| compound | static permittivity, measured |
|---|---|
| CaF2 (Fm-3m, fluorite, at 100 kHz, 300 K) | 6.76 |
| ZnO (bulk, in the basal plane) | 9.3 |
| LiGaO2 (mm2, constant stress, along b) | 6.2 |
| Ba2Ti9O20 (ceramic, microwave frequency) | 40 |
| Ca2Sr3Ta2TiO12 (ceramic, at 3.5 GHz) | 44 |
| KAlSi3O8 (powder, orthoclase, 60 Hz, 250 mesh powder in liquid) | 6.2 |
| Si (approximate, rounded) | 12 |
| CdS (compressional-mode transducer orientation) | 9.53 |
| BaF2 (Fm-3m, fluorite, 298 K) | 6.94 |
| Al2O3 (low frequency, 298 K) | 10 |
| ZnSe (ZnS structure) | 8.33 |
| BaZnSi3O8 (ceramic, microwave frequency) | 6.6 |
| As2S3 (amorphous) | 7.4 |
| LiF (Fm-3m, NaCl structure, 500 Hz to 20 MHz, 300 K) | 9.03 |
| LiNbO3 (eps22, clamped, congruent undoped, in the basal plane, 298 K) | 62 |
| Al2O3 (sapphire, microwave substrate, along c) | 11.6 |